Band gap
- K3Li2Nb5O15: 3.2 eV
- K3Rb3Zn4Sn3Se13: 2.6 eV